K0.70Sn2.70Bi11.30Se20 (monoclinic) | measured | band gap 0.3 eV